In the laboratory, Si (acceptor, substitutional, for B) shows a defect level above the valence band of 0.0457 eV. According to lab measurements, GaAs (first acceptor level, for Cu) has a defect level above the valence band of 0.15 eV. According to lab measurements, Ge (for Pd) has a defect level above the valence band of 0.22 eV. According to lab measurements, CdTe (double acceptor, second charged state, for Ge-induced defect) has a defect level above the valence band of 0.62 eV. According to lab measurements, Ge (acceptor ionization energy, for Al) has a defect level above the valence band of 0.01 eV. In the laboratory, Si (acceptor, lower of two levels, for Pt) shows a defect level above the valence band of 0.42 eV. In the laboratory, Si (donor, interstitial, for Fe) shows a defect level above the valence band of 0.38 eV. According to lab measurements, Ge (acceptor, first of two levels, for Mn) has a defect level above the valence band of 0.16 eV.